compound & method & density [g/cm³] \\
\hline
NH4F (solid, 298 K) & experiment & 1 \\
MnCO3 (rhodochrosite) & experiment & 3.72 \\